KMn0.74Ni0.26F3 was studied experimentally, and its Néel temperature equals 122 K.